Reported measurements

- BaZrO3 (Pm-3m, cubic perovskite): band gap (measured) 5.3 eV